compound, source, heat of fusion [kJ/mol]
SiO2, measured, 9.6
CaCO3, measured, 36
KNO3, measured, 11
"Pr (Im-3m, bcc)", measured, 6.9
Li2MoO4, measured, 49
"Hf (Im-3m, bcc)", measured, 27
Mg (hexagonal), measured, 8.5
Na2MoO4 (I), measured, 15
PbBr2, measured, 19
Pb (fcc), measured, 4.8
WCl6, measured, 6.7
V, measured, 23
F2 (solid), measured, 0.51
K2O, measured, 28
H2O2 (solid), measured, 12
VSi2 (hexagonal), measured, 153
Sm, measured, 8.6
Ca3B2O6, measured, 148
OsO4, measured, 14
GaTe, measured, 38
"GaP (F-43m, zincblende)", measured, 116
KO2, measured, 21
AgCl (cerargyrite), measured, 13
"MoO3 (Pnma, orthorhombic)", measured, 49